Values from experiment

## UNi5 (face-centered cubic)
Lab-measured results
density: 11.31 g/cm³